Researchers measured Sr0.70Nd0.30CoO3 (in air, oxygen-deficient (O3-delta), 1073 to 1273 K) and found that its linear thermal expansion coefficient is 32 10⁻⁶/K.

When Rh (600 K) is measured, the linear thermal expansion coefficient is 9.8 10⁻⁶/K.

Researchers measured SrThO3 (ceramic, 298 to 1273 K) and found that its linear thermal expansion coefficient is 10 10⁻⁶/K.

When AgGaTe2 (I-42d, powder, chalcopyrite, along c, 667 K) is measured, the linear thermal expansion coefficient is -15 10⁻⁶/K.

Researchers measured SiO2 (tridymite, well-ordered tridymite S, after H3PO4 treatment, mean over axes, 293 to 733 K) and found that its linear thermal expansion coefficient is 21 10⁻⁶/K.

When ZrV2O7 (Pa-3, ceramic, cubic, 420 to 700 K) is measured, the linear thermal expansion coefficient is -4.8 10⁻⁶/K.

Researchers measured Sn (polycrystal, 298 to 473 K) and found that its linear thermal expansion coefficient is 24 10⁻⁶/K.

When BaGdCo2O6 (double perovskite, oxygen-deficient (O6-delta), wide-range average, may include chemical expansion, 353 to 1173 K) is measured, the linear thermal expansion coefficient is 17 10⁻⁶/K.

When Cr (319 K) is measured, the linear thermal expansion coefficient is 6.5 10⁻⁶/K.

Researchers measured ZrB2 and found that its linear thermal expansion coefficient is 8.3 10⁻⁶/K.

When WSi2 (298 K) is measured, the linear thermal expansion coefficient is 8.4 10⁻⁶/K.

Researchers measured Pb (373 K) and found that its linear thermal expansion coefficient is 29 10⁻⁶/K.

Researchers measured Mo2C (β, hcp) and found that its linear thermal expansion coefficient is 7.8 10⁻⁶/K.

When HfO2 (monoclinic, along b, 301 to 1176 K) is measured, the linear thermal expansion coefficient is 1.4 10⁻⁶/K.

Researchers measured Al2O3 (density 3.85 g/cm3, 298 K) and found that its linear thermal expansion coefficient is 6 10⁻⁶/K.

When In (tetragonal, along c, 200 K) is measured, the linear thermal expansion coefficient is 5.6 10⁻⁶/K.

Researchers measured Nb5Si3 (along a, 293 to 923 K) and found that its linear thermal expansion coefficient is 7.3 10⁻⁶/K.

When AlN (ceramic, mean up to the stated temperature) is measured, the linear thermal expansion coefficient is 4.8 10⁻⁶/K.

Researchers measured Au0.9Pt0.1 (well-annealed alloy, provisional values, 700 K) and found that its linear thermal expansion coefficient is 14 10⁻⁶/K.

Researchers measured Bi2Sr2CaCu2O8 (polycrystal, no preferred orientation, 293 K) and found that its linear thermal expansion coefficient is 12 10⁻⁶/K.

Researchers measured Al6Si2O13 (ceramic, mullite, not stated whether mean up to T, 1773 K) and found that its linear thermal expansion coefficient is 5.3 10⁻⁶/K.

Researchers measured C (graphite, in the basal plane, 1000 K) and found that its linear thermal expansion coefficient is 0.8 10⁻⁶/K.

Researchers measured CdS (hexagonal, in the basal plane) and found that its linear thermal expansion coefficient is 6.5 10⁻⁶/K.

When NH4H2AsO4 (along c, 293 K) is measured, the linear thermal expansion coefficient is 2 10⁻⁶/K.

Researchers measured I (83 to 290 K) and found that its linear thermal expansion coefficient is 84 10⁻⁶/K.

Researchers measured Al (100 K) and found that its linear thermal expansion coefficient is 12 10⁻⁶/K.

When Mg (polycrystal, 98.5% purity, microwave sintered and extruded, 0.17% porosity) is measured, the linear thermal expansion coefficient is 29 10⁻⁶/K.

When Nb2N is measured, the linear thermal expansion coefficient is 3.3 10⁻⁶/K.

When MgTi2O5 (298 to 1273 K) is measured, the linear thermal expansion coefficient is 9 10⁻⁶/K.

Researchers measured Al2TiO5 (along a, 293 to 793 K) and found that its linear thermal expansion coefficient is -2.9 10⁻⁶/K.

Researchers measured YBa2Cu3O7 (approximate, along c, 300 K) and found that its linear thermal expansion coefficient is 20 10⁻⁶/K.

Researchers measured TiO2 (along c, 293 K) and found that its linear thermal expansion coefficient is 9.1 10⁻⁶/K.